Laboratory data

In the laboratory, Pd2Si (at 1549.8 nm, hexagonal, in the basal plane) shows a refractive index of 3.748.